Laboratory data

(ZrO2)0.97(Y2O3)0.03 (ceramic, 298 K) was studied experimentally, and its linear thermal expansion coefficient equals 9.6 10⁻⁶/K.
Au (fcc, 1200 K) was studied experimentally, and its linear thermal expansion coefficient equals 19.5 10⁻⁶/K.
As measured, SiC (α) is found to have a linear thermal expansion coefficient of 4.02 10⁻⁶/K.
As measured, Ir0.753Pt0.247 (polycrystal, 938 K) is found to have a linear thermal expansion coefficient of 7.67 10⁻⁶/K.
InSe (along c, 200 K) was studied experimentally, and its linear thermal expansion coefficient equals 10.8 10⁻⁶/K.
Sc2(WO4)3 (orthorhombic, along c, 293 to 1073 K) was studied experimentally, and its linear thermal expansion coefficient equals -5.5 10⁻⁶/K.
Zr (P63/mmc, α, hcp, 273 to 373 K) was studied experimentally, and its linear thermal expansion coefficient equals 5.2 10⁻⁶/K.
As measured, SiC (298 to 1773 K) is found to have a linear thermal expansion coefficient of 5.48 10⁻⁶/K.
As measured, GaP (400 K) is found to have a linear thermal expansion coefficient of 5 10⁻⁶/K.
As measured, LaSi (793 to 1173 K) is found to have a linear thermal expansion coefficient of 10.2 10⁻⁶/K.
As measured, CdS (hexagonal, along c, 77 to 298 K) is found to have a linear thermal expansion coefficient of 2.1 10⁻⁶/K.
As measured, Al2O3 (R-3c, α, rhombohedral, along c) is found to have a linear thermal expansion coefficient of 8.5 10⁻⁶/K.
SiC (ceramic, hot pressed, 293 to 373 K) was studied experimentally, and its linear thermal expansion coefficient equals 3 10⁻⁶/K.
As measured, MgAl2O4 (Fd-3m, ceramic, spinel, 303 to 473 K) is found to have a linear thermal expansion coefficient of 6.5 10⁻⁶/K.
As measured, C (graphite, along c, 273 to 373 K) is found to have a linear thermal expansion coefficient of 26 10⁻⁶/K.
As measured, B4C (ceramic, technical ceramic, 298 to 1273 K) is found to have a linear thermal expansion coefficient of 5 10⁻⁶/K.